{"formula": "Fe0.35NbS2", "source": "measured", "Néel temperature [K]": 38}
{"formula": "DyS (Fm-3m, rocksalt)", "source": "measured", "Néel temperature [K]": 36}